In the laboratory, Cu (fcc, conductivity, 293 K) shows a resistivity of 1.68 μΩ cm. According to lab measurements, Hg (solid, 223 K) has a resistivity of 21.3 μΩ cm.